Values from experiment

## Co2P (orthorhombic)
Measured results
density: 7.55 g/cm³

## AlN (ceramic, 99.9% purity, zero open porosity)
Measured results
density: 3.26 g/cm³

## ZrSi2 (theoretical (fully dense))
Measured results
density: 4.9 g/cm³

## (NH4)2Zn(SO4)2(H2O)6 (monoclinic, 298 K)
Measured results
density: 1.931 g/cm³

## NaF (Fm-3m, villiaumite)
Measured results
density: 2.78 g/cm³

## Fe7S8 (pyrrhotite, monoclinic, given as specific gravity)
Measured results
density: 4.69 g/cm³

## Zn (vacuum-distilled, then compressed, 293 K)
Measured results
density: 7.13 g/cm³

## UO2 (uraninite)
Measured results
density: 10.96 g/cm³

## FeAl2O4 (cubic)
Measured results
density: 4.35 g/cm³

## CaMgSi2O6 (C2/c, diopside, natural, near-ideal composition)
Measured results
density: 3.259 g/cm³

## Cs (288 K)
Measured results
density: 1.8785 g/cm³

## In(OH)3
Measured results
density: 4.38 g/cm³

## PuPO4 (monoclinic)
Measured results
density: 7.55 g/cm³

## CaCO3 (calcite, listed as specific gravity)
Measured results
density: 2.71 g/cm³

## Ni3(AsO4)2(H2O)8 (C2/m, monoclinic)
Measured results
density: 3.07 g/cm³

## Zn(OH)2 (rhombic)
Measured results
density: 3.053 g/cm³

## CaAl2Si2O8 (anorthite, mineral, up to 10% albite)
Measured results
density: 2.76 g/cm³

## AgNO2
Measured results
density: 4.5 g/cm³

## ThTi2O6 (C2/c, α, from lattice constants)
Measured results
density: 6.462 g/cm³

## Pb5(AsO4)3Cl (mimetite)
Measured results
density: 7.3 g/cm³

## Mg3Si2O5(OH)4 (lizardite)
Measured results
density: 2.57 g/cm³

## NH4FeBP2O8(OH) (monoclinic, calculated from X-ray cell)
Measured results
density: 2.628 g/cm³

## CaV6O16(H2O)3 (metahewettite)
Measured results
density: 2.94 g/cm³

## AgCuSe (orthorhombic, phase coexisting with Cu2Se in Ag0.4Cu1.6Se crystal, 523 K)
Measured results
density: 7.822 g/cm³

## Pb2Cu(AsO4)(CrO4)(OH) (P21/c, fornacite, calculated from X-ray cell)
Measured results
density: 6.39 g/cm³

## FeS2 (cubic, 298 K)
Measured results
density: 5.02 g/cm³

## NiAs2 (Pnnm, rammelsbergite)
Measured results
density: 6.97 g/cm³

## Cu2ZnGeS4 (I-42m, stannite, 300 K)
Measured results
density: 4.354 g/cm³

## Al (electrical conductor grade)
Measured results
density: 2.71 g/cm³

## Pd11Te2Se2 (Fd-3m, miessiite, calculated from X-ray cell)
Measured results
density: 10.94 g/cm³

## NaCl (Fm-3m, rock salt, 297 K)
Measured results
density: 2.164 g/cm³

## InI (Cmcm, orthorhombic, calculated from crystal structure)
Measured results
density: 5.39 g/cm³